USb2 (powder, 298.15 K) | lab-measured | heat capacity 19.16 cal/(mol K)